By experiment, one obtains for NiAl2O4 (for Cr) an activation energy of diffusion of 50 kcal/mol.
Measurements on K (Im-3m, bcc, for K, 221 to 334 K) yield an activation energy of diffusion of 9.4 kcal/mol.